[experimental] C (amorphous, film, diamond-like carbon, laser-ablated from graphite, 248 nm, 1.4e8 W/cm2, 32% sp2): optical gap = 1.5 eV
[experimental] As0.4P0.6 (black phosphorus structure (orthorhombic), approximate value, infrared absorption spectroscopy): optical gap = 0.2 eV
[experimental] B (R-3m, α-rhombohedral, E perpendicular to c, in the basal plane): optical gap = 1.9 eV
[experimental] As2S3 (amorphous, absorption edge, glass): optical gap = 2.3 eV